composition, source, bulk modulus [GPa]
KBr (300 K), experimental, 15